Reported measurements

In the laboratory, GaS (at 633 nm) shows a refractive index of 2.715.
In the laboratory, SiO2 (amorphous, at 589 nm, lechatelierite) shows a refractive index of 1.46.
According to lab measurements, Sb2O3 (Fd-3m, at 671 nm, senarmontite) has a refractive index of 2.073.
In the laboratory, TiO2 (I41/amd, powder, anatase, pigment average, visible) shows a refractive index of 2.52.
In the laboratory, Al2SiO5 (P-1, at 589 nm, kyanite, least principal value) shows a refractive index of 1.713.
In the laboratory, (NH4)2BeF4 (middle principal value) shows a refractive index of 1.399.
According to lab measurements, NaH2PO4 (at 589 nm, middle principal value) has a refractive index of 1.507.
According to lab measurements, Se (amorphous, at 398.1 nm, glassy) has a refractive index of 2.88.
According to lab measurements, KClO3 (at 589 nm, monoclinic, greatest principal value, 298 K) has a refractive index of 1.524.
According to lab measurements, ZnS (cubic (-43m)) has a refractive index of 2.36.
In the laboratory, VO2 (film, at 1000 nm, metallic state, at transition, 341 K) shows a refractive index of 1.57.
In the laboratory, CaTiO3 (Pnma, at 589 nm, perovskite, least principal value) shows a refractive index of 2.34.
In the laboratory, Ru(NH3)4(NO)(OH)Cl2 (least principal value) shows a refractive index of 1.661.
According to lab measurements, Ca2(UO2)(CO3)3(H2O)10 (at 589 nm, uranothallite, middle principal value) has a refractive index of 1.503.
In the laboratory, Pt (at 257 nm) shows a refractive index of 1.17.
In the laboratory, GaAs (at 898 nm, at photon energy 1.38 eV) shows a refractive index of 3.59.